Laboratory data

composition, source, formation enthalpy [kJ/mol]
"Al(OH)3 (gibbsite, 298 K)", experimental, -1281.4